Reported measurements

Na0.5Bi4.5Ti4O15 (ceramic, with MnCO3 addition) was studied experimentally, and its piezoelectric coefficient d33 equals 28 pC/N. As measured, K0.5Na0.5NbO3 (ceramic, spark plasma sintered) is found to have a piezoelectric coefficient d33 of 148 pC/N. LiNbO3 (converse effect, field 50 kV/cm, along c) was studied experimentally, and its piezoelectric coefficient d33 equals 7.5 pC/N. As measured, BaTiO3 (ceramic, approximate, pressureless sintered at 1300 C, corona poled) is found to have a piezoelectric coefficient d33 of 80 pC/N. (PbMg0.3333Nb0.6667O3)0.71(PbTiO3)0.29 (poled, small signal) was studied experimentally, and its piezoelectric coefficient d33 equals 1540 pC/N. As measured, K0.5Na0.5NbO3 (film, effective value, substrate-clamped film on Pt/Ti/SiO2/Si, 298 K) is found to have a piezoelectric coefficient d33 of 61 pC/N. CaBi4Ti4O15 (ceramic, Aurivillius, Mn-doped, textured 91%, TGG) was studied experimentally, and its piezoelectric coefficient d33 equals 25 pC/N. As measured, (Bi0.5Na0.5TiO3)0.94(BaTiO3)0.06 (0.5 mol% Ta2O5 added) is found to have a piezoelectric coefficient d33 of 171 pC/N. Na0.5Bi2.5Nb1.95W0.05O9 (ceramic, bismuth layer-structured, W-doped, 298 K) was studied experimentally, and its piezoelectric coefficient d33 equals 21.8 pC/N. As measured, LiTaO3 (trigonal, 3m) is found to have a piezoelectric coefficient d33 of 6 pC/N. As measured, Ba0.85Ca0.15Zr0.1Ti0.9O3 (ceramic, coexisting rhombohedral and tetragonal phases) is found to have a piezoelectric coefficient d33 of 276 pC/N. BaTiO3 (ceramic, spark plasma sintered) was studied experimentally, and its piezoelectric coefficient d33 equals 416 pC/N.